Experimental results

In the laboratory, ZrSiO4 (at 1 MHz) shows a static permittivity of 13.
In the laboratory, Sr2Bi4Ti5O18 (ceramic, bismuth layer-structured, m = 5, orthorhombic, free permittivity, poled, nonoriented, ordinarily fired) shows a static permittivity of 315.
According to lab measurements, K0.67Ba0.33Ga1.33Ge2.67O8 (C2/m, ceramic, microwave, at ~13 GHz) has a static permittivity of 6.9.
According to lab measurements, LaAlO3 (microwave, typical value, 77 K) has a static permittivity of 24.
According to lab measurements, PbZr0.45Ti0.55O3 (ceramic) has a static permittivity of 450.
In the laboratory, Cu2S (chalcocite, real part at 2.45 GHz, lossy mineral sample, 298 K) shows a static permittivity of 17.
According to lab measurements, Pb0.49Ca0.49Nd0.02Fe0.5Nb0.5O3 (ceramic, microwave) has a static permittivity of 110.
In the laboratory, Ba5Ta4O15 (ceramic, at microwave frequencies) shows a static permittivity of 30.